Values from experiment

composition, source, unit cell
K4.05Cs1.95Dy4(SO4)9(H2O)2, experimental, "a = 8.998 Å, b = 18.256 Å, c = 21.232 Å"
MoRh (B19), experimental, "a = 4.413 Å, b = 2.745 Å, c = 4.785 Å"
"Nd3Ni29Si4B10 (P4/nmm, 298 K)", experimental, c = 7.875 Å
Bi (trigonal), experimental, "a = 4.546 Å, c = 11.862 Å"
"K2S2 (P-62m, Na2O2 type)", experimental, "a = 8.49 Å, c = 5.84 Å"
"CaGaF5 (β, CaFeF5 type)", experimental, "b = 9.981 Å, c = 7.541 Å"
"Ca4.30Ce5.70(SiO4)6F1.0(OH)1.0 (P63/m, apatite)", experimental, "a = 9.58 Å, c = 6.98 Å"
"CeMg3 (Fm-3m, BiF3 type)", experimental, a = 7.436 Å
"MoC (γ, hexagonal)", experimental, a = 2.896 Å
"RbSc(SO4)2 (P321, hexagonal)", experimental, a = 5.028 Å
"Mg3Si2O5(OH)4 (antigorite, natural serpentinite sample, orthorhombic six-layer cell)", experimental, a = 5.301 Å
BaCl2 (PbCl2 type), experimental, "a = 4.71 Å, b = 7.82 Å, c = 9.33 Å"
"FeCl3 (hexagonal, 298 K)", experimental, c = 17.44 Å
"Mg1.5FeSn0.5O4 (Fd-3m, spinel)", experimental, a = 8.531 Å
"Li15(Ge0.75P0.25O4)4 (powder, γII-Li3PO4 type)", experimental, "a = 10.783 Å, b = 6.199 Å, c = 5.119 Å"
Li3Ge3Se6 (triclinic), experimental, "a = 6.773 Å, b = 8.68 Å, c = 10.63 Å"